Measured properties

[measured] Ni (enthalpy of atomisation at 298 K, 298 K): cohesive energy = 102.8 kcal/mol
[measured] UB2 (derived from formation enthalpy at 298 K): cohesive energy = 430.3 kcal/mol
[measured] Au (fcc, sublimation enthalpy to monatomic gas, 298.15 K): cohesive energy = 87.5 kcal/mol
[measured] Ba (heat of sublimation to atoms at 25 C, 298 K): cohesive energy = 41.7 kcal/mol
[measured] Bi (298 K): cohesive energy = 50 kcal/mol
[measured] BeS: cohesive energy = 199.7 kcal/mol
[measured] Pb (enthalpy of atomization from standard state, 298 K): cohesive energy = 46.34 kcal/mol
[measured] SiO2: cohesive energy = 424 kcal/mol
[measured] Ir (heat of atomization, 300 K): cohesive energy = 155 kcal/mol
[measured] Ho: cohesive energy = 71 kcal/mol
[measured] Tb (enthalpy of atomisation at 298 K, 298.15 K): cohesive energy = 92.9 kcal/mol
[measured] Ni (sublimation enthalpy at 298 K, 298 K): cohesive energy = 101.3 kcal/mol
[measured] Dy (hcp, heat of sublimation at 25 C, 298 K): cohesive energy = 70.038 kcal/mol
[measured] Sn (I41/amd, β (white tin), heat of sublimation): cohesive energy = 72 kcal/mol
[measured] Fe (298 K): cohesive energy = 100 kcal/mol
[measured] Si (enthalpy of atomisation at 298 K, 298.15 K): cohesive energy = 107.7 kcal/mol
[measured] K (heat of atomization): cohesive energy = 21.4 kcal/mol
[measured] Cu (Fm-3m, fcc, latent heat of sublimation): cohesive energy = 81 kcal/mol
[measured] Ni (Fm-3m, ccp, enthalpy of atomization, 298 K): cohesive energy = 102.8 kcal/mol
[measured] Cr (enthalpy of atomization at 298 K, 298 K): cohesive energy = 95 kcal/mol
[measured] Y (heat of vaporization at 0 K): cohesive energy = 101.3 kcal/mol